Laboratory data

Measurements on MgBr2 (298 K) yield a formation enthalpy of -517.6 kJ/mol.
Measurements on ZnSO4(H2O)7 (298 K) yield a formation enthalpy of -3075 kJ/mol.
Measurements on NiTi2 (298 K) yield a formation enthalpy of -83.68 kJ/mol.
By experiment, one obtains for AlAs (298.15 K) a formation enthalpy of -116.32 kJ/mol.
Measurements on TaBr5 (298 K) yield a formation enthalpy of -598.3 kJ/mol.
Measurements on Mg3Si2O5(OH)4 (chrysotile, 298 K) yield a formation enthalpy of -4366 kJ/mol.
By experiment, one obtains for K2SeO4 (298 K) a formation enthalpy of -1110 kJ/mol.
Measurements on ICl3 (298 K) yield a formation enthalpy of -90 kJ/mol.
Measurements on LiH (Fm-3m, rock-salt) yield a formation enthalpy of -89.1 kJ/mol.
Measurements on Ti2O3 (298 K) yield a formation enthalpy of -1520 kJ/mol.
Measurements on Zn2SiO4 yield a formation enthalpy of -1644 kJ/mol.
Measurements on LiNH2 yield a formation enthalpy of -179.6 kJ/mol.